Zr2Al3 (Fdd2, orthorhombic, shortest of this pair, for Zr-Zr) was studied experimentally, and its bond length equals 3.4 Å. As measured, C (graphite, within the layer, for C-C, in the basal plane) is found to have a bond length of 1.42 Å. (N4O6)(Fe(NO3)4)2 (P21/c, for Fe-O) was studied experimentally, and its bond length equals 2.13 Å. Cs2S6 (S(2)-S(3) bond in S6 chain, for S-S) was studied experimentally, and its bond length equals 2.1 Å. As measured, TiO2 (P42/mnm, rutile, four shorter bonds of the octahedron, for Ti-O) is found to have a bond length of 1.95 Å. Na6Cu(P2O7)2(H2O)16 (bridging O, for P-O) was studied experimentally, and its bond length equals 1.62 Å. LaGa2 (P6/mmm, AlB2 type, for Ga-Ga) was studied experimentally, and its bond length equals 2.51 Å. As measured, NH4I3 (Pnma, for I-I) is found to have a bond length of 2.791 Å. As measured, V8O15 (P-1, Magnéli phase, triclinic, V8-V8 sites, in chain, metallic phase, for V-V, 298 K) is found to have a bond length of 2.87 Å. As measured, U2N2As (P-3m1, Ce2O2S type, for U-N, 4 K) is found to have a bond length of 2.29 Å. Ba2Zn3P10O30 (mean over all PO4 tetrahedra, for P-O) was studied experimentally, and its bond length equals 1.542 Å. KAl3Si3O11 (dehydroxylated muscovite, mean of inner K-O distances, 900 C data, for K-O) was studied experimentally, and its bond length equals 2.96 Å. VO2 (Pnma, paramontroseite, shortest V-O distance in distorted octahedron, for V-O) was studied experimentally, and its bond length equals 1.88 Å. PaH3 (Pm-3n, β-W type, for Pa-H) was studied experimentally, and its bond length equals 2.32 Å. As measured, KPtF6 (for Pt-F) is found to have a bond length of 1.886 Å. MnPS3 (one of three inequivalent bond pairs in MS6 octahedron, for Mn-S) was studied experimentally, and its bond length equals 2.625 Å. MgS (Fm-3m, rock salt, for Mg-S) was studied experimentally, and its bond length equals 2.594 Å. As measured, CsF (for Cs-F) is found to have a bond length of 3.01 Å. CoPS3 (one of three inequivalent bond pairs in MS6 octahedron, for Co-S) was studied experimentally, and its bond length equals 2.485 Å. BaF2 (Fm-3m, frankdicksonite, mean over 8-fold cation site, all equal, for Ba-F) was studied experimentally, and its bond length equals 2.683 Å. CaZn2(OH)6(H2O)2 (average over the Zn(OH)4 tetrahedron, for Zn-O) was studied experimentally, and its bond length equals 1.9 Å. As measured, La (shorter of two near-neighbour distances, for La-La) is found to have a bond length of 3.74 Å. GePtSe (Pca21, for Ge-Se) was studied experimentally, and its bond length equals 2.45 Å. NaB15 (Imma, average external to icosahedra, for B-B) was studied experimentally, and its bond length equals 1.746 Å.